Laboratory data

CdSe (film, direct, solution grown film, optical absorption) | measured | band gap 1.74 eV
Bi2Te3 (tetradymite) | measured | band gap 0.15 eV
Cs2AgTlCl6 (double perovskite, direct, parity-forbidden transition) | measured | band gap 1.96 eV
SnTe (Fm-3m, NaCl type, 300 K) | measured | band gap 0.18 eV
CsZnHoTe3 (approximate value) | measured | band gap 2.12 eV
BiTeI | measured | band gap 0.38 eV
InP (direct, at the zone centre) | measured | band gap 1.35 eV
In0.52Al0.48As (low temperature, about 0 K, 0 K) | measured | band gap 1.51 eV
Zr3N4 (cubic (c-Zr3N4)) | measured | band gap 1.6 eV
CdSnP2 | measured | band gap 1.24 eV
SiC (P63mc, 2H, conduction band minimum labelled X, 2 K) | measured | band gap 3.33 eV
In(OH)3 | measured | band gap 5.17 eV
GaP0.75As0.25 (film, indirect, single-crystal epitaxial film, optical measurement, 300 K) | measured | band gap 2.12 eV
BaZrO3 (Pm-3m, cubic perovskite) | measured | band gap 5.33 eV
V2O3 (70 K) | measured | band gap 0.66 eV
HgI2 (tetragonal) | measured | band gap 2.2 eV